composition, source, shear modulus [GPa]
"Ti (P63/mmc, α (hcp), 293 K)", experimental, 44
"GeO2 (amorphous, 298 K)", experimental, 18
Cu, experimental, 42
"Sn (polycrystal, tetragonal)", experimental, 20
"NaMgF3 (perovskite, Voigt-Reuss-Hill average, 298 K)", experimental, 47
Mg60Cu25Gd15 (amorphous), experimental, 20
"Ce (polycrystal, 298 K)", experimental, 12
Al2O3 (ceramic), experimental, 157
Se (amorphous), experimental, 3.5
NaCl (300 K), experimental, 15
"YS (Fm-3m, NaCl type, along [100])", experimental, 28
"UO2 (Fm-3m, fluorite, Hill average of measured single-crystal constants, 296 K)", experimental, 83
"Pd (Fm-3m, fcc)", experimental, 43
"SrO (Hill average of single-crystal elastic constants, 240 K)", experimental, 61
"Sr (Fm-3m, α (A1), 298 K)", experimental, 6
Mg, experimental, 17
"SiC (alpha, 293 K)", experimental, 186
"CaMgSi2O6 (C2/c, diopside, 298 K)", experimental, 73
"NaCl (Fm-3m, rock salt, Hill average of measured single-crystal constants, 295 K)", experimental, 15
"TlCdF3 (Pm-3m, perovskite (cubic), Hill average from single-crystal constants, 298 K)", experimental, 23
"Al (polycrystal, cast block, average over directions)", experimental, 25
Pb (polycrystal), experimental, 4.9
Sn (minimum over crystal directions), experimental, 10
"SrCl2 (Fm-3m, fluorite, isotropic Hill average from single-crystal elastic constants, 298 K)", experimental, 14